## Cu2CdSnSe4 (relative to BaSnO3 source, for Sn)
Experimental results
isomer shift: 1.65 mm/s

## Cr (dilute 57Co(57Fe) impurity in host, relative to sodium nitroprusside, for Fe, 298 K)
Experimental results
isomer shift: 0.075 mm/s

## SnO2 (relative to BaSnO3 at 295 K, for Sn, 295 K)
Experimental results
isomer shift: 0.01 mm/s

## Li3Fe(CN)6(H2O)4 (against sodium nitroprusside, for Fe)
Experimental results
isomer shift: 0.15 mm/s

## Fe2.625Cr0.375Al0.5Si0.5 (relative to alpha-Fe; Fe with 7 Fe nearest neighbours (disorder component), for Fe, 298 K)
Experimental results
isomer shift: 0.023 mm/s

## Xe2F11AuF6 (relative to 197Pt/Pt source, liquid helium temperature, for Au)
Experimental results
isomer shift: 2.28 mm/s

## Gd (155Gd 87 keV line, absorber relative to SmF3 source, for Gd)
Experimental results
isomer shift: -0.66 mm/s

## Co0.993Au0.007 (relative to pure Au metal, for Au, 11 K)
Experimental results
isomer shift: 5.5 mm/s

## Co2Si (orthorhombic, against alpha-Fe, absorber convention, 57Fe probe, average over two Co sites, for Fe)
Experimental results
isomer shift: 0.17 mm/s

## Ba2FeS3 (relative to Fe metal, for Fe, 300 K)
Experimental results
isomer shift: 0.62 mm/s

## KIO4 (129I, relative to ZnTe, for I, 80 K)
Experimental results
isomer shift: -2.34 mm/s

## FeOOH (β, vs alpha-Fe; doublet with 61.4% of area, for Fe, 298 K)
Experimental results
isomer shift: 0.38 mm/s

## Dy (161Dy 26 keV line, absorber relative to source of Dy in Gd metal, for Dy)
Experimental results
isomer shift: 0.5 mm/s

## CuFeS2 (chalcopyrite, relative to alpha-Fe, first of two fitted Fe sites, for Fe, 298 K)
Experimental results
isomer shift: 0.276 mm/s

## Pt (dilute 57Co(57Fe) impurity in host, relative to sodium nitroprusside, for Fe, 298 K)
Experimental results
isomer shift: 0.607 mm/s

## Ca1.2Ce0.5La0.2Al1.7Fe1.2Si3O12(OH) (epidote, relative to Fe; Fe2+, area fraction 0.09, for Fe, 298 K)
Experimental results
isomer shift: 1.2 mm/s